Reported measurements

Pb0.93Ge0.07Te (4.7e+18 carriers per cm³, p-type, 300 K) | experimental | electronic permittivity 39